formula & method & refractive index \\
\hline
ZrF4 (at 589 nm, greatest principal value) & experiment & 1.6 \\
GaAs (F-43m, zincblende, 300 K) & experiment & 3.4 \\
Na2B4O7(H2O)10 (at 589 nm, borax) & experiment & 1.475 \\
MnZn2(SiO4)(OH)2 (P21/c, at 589 nm, hodgkinsonite, least principal value) & experiment & 1.724 \\
Co (polycrystal, at 10000 nm) & experiment & 7.1 \\
Ca8(B6O11)3Cl4(H2O)4 (at 589 nm, hilgardite, middle principal value) & experiment & 1.636 \\
Ge (Fd-3m, at 2058.1 nm, diamond, 300 K) & experiment & 4.1016 \\
SiO2 (at 589 nm, low cristobalite (β-cristobalite in source's naming), in the basal plane) & experiment & 1.487 \\
K2Ba4Ti4Al2Si10O36(H2O)6 (at 589 nm, jonesite, biaxial crystal) & experiment & 1.66 \\
Au (film, at 650 nm, thick annealed film) & experiment & 0.19 \\
NaAlSi5O12(H2O)3 (at 589 nm, mordenite, least principal value) & experiment & 1.474 \\
NH4Cl (cubic, 293 K) & experiment & 1.64 \\
CsBF4 (at 589 nm) & experiment & 1.36 \\
LaSc3(BO3)4 (at 1062 nm, Nd-doped) & experiment & 1.82 \\
Ba5(PO4)3F (at 589 nm, along c) & experiment & 1.665 \\
CaF2 (Fm-3m, at 706.52 nm, fluorite) & experiment & 1.4318 \\